Reported measurements

NaI (analysis including long-range electrostatic interactions, for Na) was studied experimentally, and its vacancy migration energy equals 0.58 eV.
As measured, CsBr (for Br, 593 to 823 K) is found to have a vacancy migration energy of 0.27 eV.
As measured, CaF2 (for F, 523 to 923 K) is found to have a vacancy migration energy of 0.6 eV.
LiF (cation vacancy, for Li) was studied experimentally, and its vacancy migration energy equals 0.65 eV.
As measured, Ge (approximate, oxygen-doped) is found to have a vacancy migration energy of 0.2 eV.
As measured, BaF2 (for F) is found to have a vacancy migration energy of 0.62 eV.
Au (single vacancy) was studied experimentally, and its vacancy migration energy equals 0.82 eV.
CsBr (cation migration, for Cs) was studied experimentally, and its vacancy migration energy equals 0.58 eV.
As measured, Na is found to have a vacancy migration energy of 0.03 eV.
ZnSe (singly negative Zn vacancy, tentatively assigned to vacancy diffusion, for Zn) was studied experimentally, and its vacancy migration energy equals 1.26 eV.
Cu (monovacancy, quenched and irradiated) was studied experimentally, and its vacancy migration energy equals 0.7 eV.
Cr (bcc) was studied experimentally, and its vacancy migration energy equals 0.95 eV.
Zn (hcp) was studied experimentally, and its vacancy migration energy equals 0.42 eV.
LaF3 (tysonite, for F) was studied experimentally, and its vacancy migration energy equals 0.26 eV.
As measured, Cd (hcp, along c) is found to have a vacancy migration energy of 0.23 eV.
C (Fd-3m, diamond, neutral vacancy, for C) was studied experimentally, and its vacancy migration energy equals 2.4 eV.